Experimental results

- AlSi2O5(OH) (P-1, pyrophyllite-1Tc, mean, for Si-O): bond length (measured) 1.618 Å
- Mg2Si (for Mg-Si): bond length (measured) 2.77 Å
- Ca4Al2(OH)12SO4(H2O)6 (R-3, Al-OH, six equal, for Al-O): bond length (measured) 1.91 Å
- KCl (for K-Cl): bond length (measured) 3.11 Å
- Al0.015V0.985O2 (P42/mnm, R (rutile), average over VO6 octahedron, for V-O): bond length (measured) 1.926 Å
- Al2SiO5 (kyanite, mean of six, M4 site, for Al-O): bond length (measured) 1.896 Å
- KXeO3F (one of three Xe-O bonds, for Xe-O): bond length (measured) 1.76 Å
- Ba0.27Sr0.75Nb2O5.78 (P4bm, tetragonal tungsten bronze, shortest Sr-O(2) distance, Sr-only site, for Sr-O, 298 K): bond length (measured) 2.547 Å
- K2ReCl6 (Fm-3m, J1_1 type, for Re-Cl): bond length (measured) 2.353 Å
- CaMg(CO3)2 (dolomite, for C-O): bond length (measured) 1.281 Å
- ThCl4 (for Th-Cl): bond length (measured) 2.718 Å
- VO2 (rutile type, four of the six M-X bonds, for V-O): bond length (measured) 1.921 Å
- Te2O4(HNO3) (in nitrate group, for N-O): bond length (measured) 1.25 Å
- Cu2P2O7 (α, average, bridging O, for P-O): bond length (measured) 1.58 Å
- LaOI (P4/nmm, PbFCl type, for La-O): bond length (measured) 2.41 Å
- NaBr (Fm-3m, rock-salt, for Na-Br, 288 K): bond length (measured) 2.981 Å
- Al2BeO4 (Pnma, olivine, mean, octahedral site A(2), for Al-O): bond length (measured) 1.94 Å
- CsFeS2 (Immm, shorter of two distances, for Fe-Fe): bond length (measured) 2.62 Å
- SeCl3AlCl4 (short bond, one of three, for Se-Cl): bond length (measured) 2.07 Å
- NaNO2 (Immm, I, for Na-N, 458 K): bond length (measured) 2.648 Å
- Sm (R-3m, rhombohedral, Sm type, for Sm-Sm): bond length (measured) 3.592 Å
- CsVBr3 (CsNiCl3 type, intrachain metal-metal distance, for V-V): bond length (measured) 3.16 Å
- LiH3(SeO3)2 (Pc, Li-O(3), for Li-O, 298 K): bond length (measured) 2.162 Å
- K4Re2OCl10(H2O) (bridging O in M-O-M, for Re-O): bond length (measured) 1.86 Å